According to lab measurements, CaBa(CO3)2 (at 589 nm, alstonite, natural crystal, Alston, middle principal value) has a refractive index of 1.671.

In the laboratory, LiCa2Mn2Si5O14(OH) (at 589 nm, lithiomarsturite, least principal value) shows a refractive index of 1.645.

In the laboratory, Al2O3 (R-3c, sapphire, infrared ATR material) shows a refractive index of 1.61.

In the laboratory, Be3Al2Si6O18 (at 589 nm, beryl, natural emerald, Cr/V-bearing, along c) shows a refractive index of 1.569.

In the laboratory, CaCO3 (R-3c, at 1396 nm, calcite, along c) shows a refractive index of 1.4779.

In the laboratory, KAl2(AlSi3O10)(OH)2 (at 589 nm, muscovite, single mean value for anisotropic crystal) shows a refractive index of 1.6.

In the laboratory, Cs2ThF6 (at 589 nm, greatest principal value) shows a refractive index of 1.506.

According to lab measurements, MgSiO3 (at 589 nm, enstatite, greatest principal value) has a refractive index of 1.669.

In the laboratory, SnO2 (at 589 nm, along c) shows a refractive index of 2.097.

According to lab measurements, NaI (Tl-activated scintillator) has a refractive index of 1.77.

According to lab measurements, CaFe3Si2O8(OH) (Pnma, at 589 nm, ilvaite, greatest principal value) has a refractive index of 1.883.

According to lab measurements, CdO (rock salt) has a refractive index of 2.49.

In the laboratory, K2Ce(NO3)5(H2O)2 (at 546.1 nm, middle principal value) shows a refractive index of 1.5524.

In the laboratory, GaAs0.583P0.417 (polycrystal, at 1030 nm, Se- or Te-doped, n~1e18 cm-3, 300 K) shows a refractive index of 3.29.

In the laboratory, GaAs (F-43m, sphalerite) shows a refractive index of 3.2.

According to lab measurements, CuGaS2 (long-wavelength electronic limit n_inf, extrapolated, along c) has a refractive index of 2.487.